Reported measurements

- KCl (isothermal, 300 K): bulk modulus (lab-measured) 17 GPa
- Fe3O4 (Fd-3m, magnetite, inverse spinel, adiabatic): bulk modulus (lab-measured) 185.7 GPa